Experiment gives K2Ca2(SO4)3 (P212121, calcium langbeinite, orthorhombic, low-temperature phase, below 184 C) a density of 2.686 g/cm³.
Experiment gives RbBr (Fm-3m, rock salt, 300 K) a density of 3.349 g/cm³.
Experiments find that Se (β, brown, monoclinic, 293 K) has a density of 4.46 g/cm³.
Experiments find that Ba2HgS3 (Pnma) has a density of 5.59 g/cm³.
Experiment gives BiONO3 (298 K) a density of 4.93 g/cm³.
Experiment gives Mg3Si4O10(OH)2 (talc, specific gravity of mineral) a density of 2.82 g/cm³.
Experiments find that HBO2 (orthorhombic) has a density of 1.784 g/cm³.
Experiments find that MgSO4(H2O)6 (hexahydrite, monoclinic, specific gravity of mineral) has a density of 1.76 g/cm³.
Experiments find that MnTiF6 (powder, VF3 type) has a density of 3.09 g/cm³.
Experiment gives NH4H2PO4 a density of 1.8 g/cm³.
Experiments find that NaCl0.215Br0.785 (Fm-3m, rock salt, X-ray density, 300 K) has a density of 3.044 g/cm³.
Experiments find that NbP has a density of 6.504 g/cm³.